Measured properties

compound & method & elastic constant C11 [GPa] \\
\hline
Hg3In2Te6 (77 K) & experiment & 43 \\
ZnSe (cubic, 298 K) & experiment & 81 \\
NbC (Fm-3m, rock salt) & experiment & 620 \\
Fe (low reliability, 80 K) & experiment & 242 \\